Values from experiment

## Al2O3 (ceramic, ceramic of density 3.70 g/cm3, not fully dense)
Lab-measured results
Poisson's ratio: 0.21

## Fe (Im-3m, bcc, from measured stiffnesses, c12/(c11+c12), along [001])
Lab-measured results
Poisson's ratio: 0.37

## Al2O3 (ceramic, sintered grade, density 3.9 g/cm3)
Lab-measured results
Poisson's ratio: 0.2

## Fe (polycrystal, α)
Lab-measured results
Poisson's ratio: 0.28